In the laboratory, N2H5Br (monoclinic) shows a density of 2.3 g/cm³.